Reported measurements

Dy3Co11B4 (P6/mmm, Ce3Co11B4 type, 298 K) | measured | unit cell c = 9.836 Å
LaOCl (P4/nmm, PbFCl type) | measured | unit cell a = 4.109 Å, c = 6.865 Å
KSmO2 (R-3m, powder, α-NaFeO2 type) | measured | unit cell a = 3.55 Å, c = 18.55 Å
KNdSiS4 (monoclinic) | measured | unit cell a = 6.471 Å, b = 6.598 Å, c = 8.645 Å
Ni3N (P6322) | measured | unit cell a = 4.622 Å, c = 4.306 Å
SnIP | measured | unit cell a = 7.934 Å, b = 9.802 Å, c = 18.439 Å
Nd6CoGe2S14 (hexagonal) | measured | unit cell a = 10.078 Å
U (β, 1045 K) | measured | unit cell a = 10.772 Å, c = 5.655 Å
NiSO4(H2O)7 (orthorhombic) | measured | unit cell a = 11.88 Å, b = 12.1 Å, c = 6.82 Å
LiBr (fcc, extrapolated from room temperature to static limit, zero-point motion removed, 0 K) | measured | unit cell a = 5.42 Å
NbO (defective NaCl-type structure) | measured | unit cell a = 4.21 Å
Cs2KTiF6 (Fm-3m, cubic elpasolite) | measured | unit cell a = 9.12 Å